Values from experiment

Task: give the experimental result for Er (4d, doublet unresolved, for Er).
Answer: core-level binding energy 167.6 eV

Task: give the experimental result for Ho (3p3/2, for Ho).
Answer: core-level binding energy 1741 eV